Measured properties

Measurements on Rh2FeSn (in 66 kOe, 4 K) yield a saturation moment per atom of 0.925 μB.
By experiment, one obtains for NiPtF6 (4.2 K) a saturation moment per atom of 0.138 μB.
By experiment, one obtains for UGaRh (P-62m, polycrystal, Fe2P type, spontaneous moment, 4.2 K) a saturation moment per atom of 0.13 μB.
Measurements on Mg1.1Fe1.85Sb0.05O4 (Fd-3m, polycrystal, spinel) yield a saturation moment per atom of 0.21 μB.
By experiment, one obtains for Y2.75Mn0.25Fe4.75Ge0.25O12 (Ia-3d, garnet, extrapolated to infinite field and 0 K, 0 K) a saturation moment per atom of 0.184 μB.
Measurements on Y6Fe23 (crystalline compound, 4.2 K) yield a saturation moment per atom of 1.27 μB.
By experiment, one obtains for Y2Fe14B (at 1 T, 4.2 K) a saturation moment per atom of 1.85 μB.
By experiment, one obtains for Er5Si4 (orthorhombic, possibly incompletely saturated) a saturation moment per atom of 3.4 μB.
Measurements on Co2CrAl (Pm-3m, film, B2, epitaxial (001) on MgO, grown at 800 K) yield a saturation moment per atom of 0.25 μB.
Measurements on Fe80P12.5C7.5 (amorphous) yield a saturation moment per atom of 1.68 μB.
By experiment, one obtains for Yb2Fe14B (at 9 T, 4.2 K) a saturation moment per atom of 1.35 μB.
Measurements on Nd2Fe16CoN3 (R-3m, powder, Th2Zn17 type, 300 K) yield a saturation moment per atom of 1.745 μB.